Reported measurements

## AgCl (solid at melting point, 728 K)
Experimental results
density: 5.26 g/cm³

## Dy2S3 (orthorhombic)
Experimental results
density: 6.55 g/cm³

## Ba4Ti2Na(NaMn)Ti(Si2O7)2(SO4)(PO4)O2(O(OH)) (innelite, calculated from X-ray cell)
Experimental results
density: 3.96 g/cm³

## SrFe2As2 (I4/mmm, ThCr2Si2 type, 250 K)
Experimental results
density: 6.098 g/cm³

## LiIO3
Experimental results
density: 4.5 g/cm³

## TiN (theoretical (fully dense))
Experimental results
density: 5.4 g/cm³

## Dy2O3 (cubic)
Experimental results
density: 8.15 g/cm³

## Au2S3 (amorphous)
Experimental results
density: 8.75 g/cm³

## Pt0.747Ir0.253
Experimental results
density: 21.66 g/cm³

## Y2O3 (bcc)
Experimental results
density: 5.03 g/cm³

## MgCe6Si2S14 (hexagonal, X-ray density)
Experimental results
density: 4.356 g/cm³

## Ge0.05As0.1Se0.85 (amorphous)
Experimental results
density: 4.391 g/cm³

## SiC (F-43m, β (3C), 293 K)
Experimental results
density: 3.21 g/cm³

## Ag3AsS3 (R3c, proustite, calculated from cell)
Experimental results
density: 5.625 g/cm³

## Ca3N2 (given as specific gravity)
Experimental results
density: 2.63 g/cm³

## NaMg3Al6B3Si6O27(OH)4 (R3m, dravite, calculated from unit cell)
Experimental results
density: 3.018 g/cm³

## Ga (Cmce, orthorhombic, 293 K)
Experimental results
density: 5.907 g/cm³

## CsSmGeSe4 (orthorhombic, calculated from X-ray cell)
Experimental results
density: 5.134 g/cm³

## BN (hexagonal)
Experimental results
density: 2.24 g/cm³

## Sm6Ga3.33Se14 (hexagonal Ce6Al3.33S14 type)
Experimental results
density: 6.64 g/cm³

## (Lu0.097Y0.903)2SiO5 (C2/c, Ce-doped, from X-rays, 298 K)
Experimental results
density: 4.739 g/cm³

## CdS2O6(H2O)6 (triclinic, 293 K)
Experimental results
density: 2.272 g/cm³

## Li2ZrO3 (Cc, directly measured, not X-ray density)
Experimental results
density: 4.09 g/cm³

## CaAl2Si4O12(H2O)6 (chabazite, printed as specific gravity)
Experimental results
density: 2.1 g/cm³